Laboratory data

PtP2 (Pa-3, pyrite) was studied experimentally, and its density equals 9.25 g/cm³.
As measured, MnIn2S3Se (Fd-3m, spinel) is found to have a density of 4.79 g/cm³.
Cu2SO4 was studied experimentally, and its density equals 3.605 g/cm³.
As measured, ZnS (Kodak Irtran 2) is found to have a density of 4.09 g/cm³.
As measured, CaHAsO4(H2O) (Pbcn, haidingerite) is found to have a density of 2.96 g/cm³.
Hg (solid, solid at the melting point, 234.28 K) was studied experimentally, and its density equals 14.193 g/cm³.
Cs4Sn4Se10(H2O)3.2 (triclinic, calculated from X-ray cell) was studied experimentally, and its density equals 4.33 g/cm³.
Si3N4 (fibre) was studied experimentally, and its density equals 3.19 g/cm³.
VBr3 (293 K) was studied experimentally, and its density equals 4.2 g/cm³.
As measured, SiO2 (amorphous, fused silica) is found to have a density of 2.18 g/cm³.
CdS (hexagonal (6mm)) was studied experimentally, and its density equals 4.825 g/cm³.
As measured, Al2O3 is found to have a density of 3.8 g/cm³.
Cr (298 K) was studied experimentally, and its density equals 7.197 g/cm³.
LiH (7Li isotope, 413 K) was studied experimentally, and its density equals 0.7714 g/cm³.
NH4N(NO2)2 (solid, theoretical maximum density) was studied experimentally, and its density equals 1.812 g/cm³.
As measured, KSeCN is found to have a density of 2.347 g/cm³.
As measured, SiO2 (amorphous, silica glass) is found to have a density of 2.203 g/cm³.
NpBr3 (β, orthorhombic) was studied experimentally, and its density equals 6.62 g/cm³.
MgAl2O4 (spinel, printed as specific gravity of mineral) was studied experimentally, and its density equals 3.6 g/cm³.
As measured, Cu (nominal density) is found to have a density of 8.96 g/cm³.
SiO2 (melanophlogite, 293 K) was studied experimentally, and its density equals 2.05 g/cm³.
NaAlSi3O8 (albite) was studied experimentally, and its density equals 2.614 g/cm³.
As measured, UO2.37 (monoclinic, synthesised at 30-40 kbar) is found to have a density of 11.34 g/cm³.
As measured, SiO2 (low cristobalite, theoretical (fully dense)) is found to have a density of 2.32 g/cm³.